When SbI3 (R-3, BiI3 type, 298 K) is measured, the standard entropy is 51.5 cal/(mol K). Researchers measured Cu (298 K) and found that its standard entropy is 8.18 cal/(mol K). When CoCl2(H2O)2 (298.15 K) is measured, the standard entropy is 45 cal/(mol K). When VOSO4 (298 K) is measured, the standard entropy is 26 cal/(mol K).